As measured, BaMoO3 (298 K) is found to have a formation enthalpy of -289 kcal/mol.

As measured, Ni3S2 (298 K) is found to have a formation enthalpy of -47.7 kcal/mol.

MgF2 (rutile, 298 K) was studied experimentally, and its formation enthalpy equals -263.5 kcal/mol.

RhBr3 (298 K) was studied experimentally, and its formation enthalpy equals -50.4 kcal/mol.